In the laboratory, TaC (Fm-3m, powder, rock-salt, mean from room temperature to high temperature) shows a linear thermal expansion coefficient of 6.4 10⁻⁶/K.
In the laboratory, SiO2 (amorphous, electrically fused quartz (Type I), 243 to 343 K) shows a linear thermal expansion coefficient of 0.51 10⁻⁶/K.
According to lab measurements, Fe (austenite, austenite, same value given for 0 to 1.4% C, mean coefficient) has a linear thermal expansion coefficient of 23 10⁻⁶/K.
In the laboratory, AgInSe2 (I-42d, powder, chalcopyrite, along a, 301 K) shows a linear thermal expansion coefficient of -3.11 10⁻⁶/K.
According to lab measurements, Pd (293 to 373 K) has a linear thermal expansion coefficient of 11.1 10⁻⁶/K.
According to lab measurements, Be3Al2(SiO3)6 (P6/mcc, beryl, in the basal plane, 313 K) has a linear thermal expansion coefficient of 1.0025 10⁻⁶/K.
In the laboratory, C (Fd-3m, diamond, 298 to 773 K) shows a linear thermal expansion coefficient of 2.57 10⁻⁶/K.
According to lab measurements, Cu (mean over range, 253 to 373 K) has a linear thermal expansion coefficient of 16.8 10⁻⁶/K.
According to lab measurements, Al2O3 (R-3c, α, corundum, along a) has a linear thermal expansion coefficient of 5.9 10⁻⁶/K.
In the laboratory, Pd3Sn (400 K) shows a linear thermal expansion coefficient of 13.4 10⁻⁶/K.
In the laboratory, Al2O3 (along c, 123 K) shows a linear thermal expansion coefficient of 1.2 10⁻⁶/K.
According to lab measurements, B (β, 273 to 373 K) has a linear thermal expansion coefficient of 5 10⁻⁶/K.
In the laboratory, KGd(WO4)2 (monoclinic, along [010]) shows a linear thermal expansion coefficient of 3.6 10⁻⁶/K.
According to lab measurements, BN (cubic, 1200 K) has a linear thermal expansion coefficient of 6.8 10⁻⁶/K.
According to lab measurements, BaWO4 (along b) has a linear thermal expansion coefficient of 8.9 10⁻⁶/K.
According to lab measurements, Nb (2000 K) has a linear thermal expansion coefficient of 10 10⁻⁶/K.